Measured properties

compound, source, Vickers hardness [kgf/mm²]
"Ru (P63/mmc, (10-10) face, hcp, highest value on prismatic plane)", measured, 480
"Ir (Fm-3m, fcc, annealed, 298 K)", measured, 200
"NaMg3Al6(Si6O18)(BO3)3(OH)4 ((10-10) face, dravite, 100 g load, average of 10 tests, natural mineral)", measured, 1133
Pu2Zn9, measured, 410
"Au (film, electroplated bump, annealed 200 C 0.5 h)", measured, 116
Fe40Ni38Mo4B18 (amorphous), measured, 1070
"Al2O3 (ceramic, 99.7% purity, density 3.95 g/cm3, grain size 4 um)", measured, 1900
"Pt0.9365Ni0.0635 (polycrystal, solution treated and water quenched)", measured, 102
"Si3N4 (ceramic, fully dense, pressureless sintered after nitridation (NPS), 298 K)", measured, 1500
"HfW2 (Fd-3m, Cu2Mg type, HV10)", measured, 970
"Zr60Al20Ni20 (amorphous, bulk metallic glass)", measured, 549
"Cu2O (cuprite, natural mineral, mean)", measured, 199